Measured properties

Researchers measured CoTa2O6 (ceramic, microwave frequency) and found that its static permittivity is 29.
Researchers measured Al2O3 (sapphire, approximate, in the basal plane) and found that its static permittivity is 9.4.
When BeO (film, anodic passive film on the metal) is measured, the static permittivity is 6.8.
When SiO2 (quartz, in the basal plane, 298 K) is measured, the static permittivity is 4.5.
When LiGaO2 (orthorhombic, clamped, along z) is measured, the static permittivity is 8.3.
When TiO2 (P42/mnm, rutile, approximate value, 298 K) is measured, the static permittivity is 100.
Researchers measured Al2O3 (R-3c, sapphire, microwave, in the basal plane) and found that its static permittivity is 9.6.
When Ca4.38Ni0.62Nb2TiO12 (ceramic, at microwave frequency (about 4 GHz)) is measured, the static permittivity is 42.
When Zr0.648Sn0.352TiO4 (ceramic, at 4 GHz) is measured, the static permittivity is 37.1.
When MnWO4 (epsilon11 component, at 5-500 kHz, 298 K) is measured, the static permittivity is 19.3.
Researchers measured LaAlO3 (rhombohedral perovskite, approximate value) and found that its static permittivity is 24.
Researchers measured K2CO3 (at 166 kHz) and found that its static permittivity is 5.
Researchers measured Ba2SmTaO6 (ceramic, microwave frequency) and found that its static permittivity is 37.6.
When Zn1.9Ti0.225Zr0.675Fe0.2O4 (β) is measured, the static permittivity is 29.
When NH4H2PO4 (along c) is measured, the static permittivity is 15.4.
When Si3N4 (at 1 MHz, 298 K) is measured, the static permittivity is 9.4.